KInSn2S6 exhibits a bandgap of around 2.17 eV. Another example is La2SnSe5, with a bandgap of about 1.65 eV.